Reported measurements

## NiO (powder, absorption cutoff, diffuse reflectance)
Experimental results
optical gap: 3.64 eV

## SnO2 (P42/mnm, film, rutile, 3 wt% Zn-doped, direct Tauc plot, sol-gel nanocrystalline film, UV-visible Tauc plot)
Experimental results
optical gap: 3.97 eV

## Zn0.996Cd0.004O (P63mc, film, wurtzite, electrodeposited, annealed at 300 C, optical transmittance)
Experimental results
optical gap: 3.35 eV

## CuBi2O4 (film, UV-vis Tauc plot)
Experimental results
optical gap: 1.8 eV

## ZnO (film, oxygen-deficient ZnOx, hydrogen-treated, spray-deposited)
Experimental results
optical gap: 3.3 eV

## Ge20Sb25S55 (amorphous, photon energy where absorption coefficient is 10^2 (cm-1 presumed), optical absorption edge, 201 K)
Experimental results
optical gap: 1.5 eV

## GeS3 (amorphous)
Experimental results
optical gap: 2.73 eV

## MoSe2 (indirect, bulk)
Experimental results
optical gap: 1.1 eV

## FePSe3 (rhombohedral)
Experimental results
optical gap: 1.3 eV

## CaSiN2 (powder, orthorhombic, diffuse reflection spectrum)
Experimental results
optical gap: 4.16 eV

## ZnO (approximate value)
Experimental results
optical gap: 3.34 eV

## WS2 (monolayer, A exciton energy, spectroscopic ellipsometry)
Experimental results
optical gap: 2.11 eV

## MnSe (provisional value, optical absorption)
Experimental results
optical gap: 1.8 eV

## CdS (film, chemical bath deposited, pH 10, vacuum annealed)
Experimental results
optical gap: 2.47 eV

## BiSCl (E perpendicular to c, in the basal plane)
Experimental results
optical gap: 1.93 eV

## MoO3 (film, CVD at 200 C, as deposited, Tauc plot)
Experimental results
optical gap: 3.37 eV

## CH0.61 (amorphous, film, a-C:H, C2H2 DC plasma, H/C 0.61)
Experimental results
optical gap: 1.55 eV

## SrTiO3 (O 2p to Ti 3d absorption edge, approximate, optical conductivity spectra, 298 K)
Experimental results
optical gap: 3.2 eV

## CdS (film, hexagonal, as grown at 80 C, transmittance derivative maximum)
Experimental results
optical gap: 2.61 eV

## LaCoO3 (film, charge gap, tensile-strained epitaxial film on LSAT(110), optical conductivity, 10 K)
Experimental results
optical gap: 0.7 eV

## P (black phosphorus, bilayer, optical absorption)
Experimental results
optical gap: 1.15 eV

## ZnO
Experimental results
optical gap: 3.34 eV

## TiO2 (I41/amd, film, anatase, treated in 100% H2)
Experimental results
optical gap: 3.22 eV

## CdTe (film, cubic, GCT post-growth treated, 100 ppm I in bath, optical absorption, 298 K)
Experimental results
optical gap: 1.45 eV

## ZnO (film, doped with 12 at.% Al (nominal), annealed at 400 C, UV absorption spectra)
Experimental results
optical gap: 3.04 eV

## ZrO2 (film, orthorhombic, annealed in air at 1073 K, direct-gap extrapolation, optical transmittance)
Experimental results
optical gap: 5.93 eV

## BAs (F-43m, zincblende, 298 K)
Experimental results
optical gap: 1.82 eV

## ZnS (P63mc, wurtzite, optical absorption edge, along c)
Experimental results
optical gap: 3.73 eV

## In2O3 (bulk, approximate)
Experimental results
optical gap: 3.5 eV

## BaF2 (approximate one-photon absorption edge)
Experimental results
optical gap: 9.0 eV

## K0.3MoO3 (charge density wave state, full gap 2Delta, optical conductivity)
Experimental results
optical gap: 0.12 eV

## FeSi2 (film, β, direct, polycrystalline film on Si(100), optical absorption, 77 K)
Experimental results
optical gap: 0.88 eV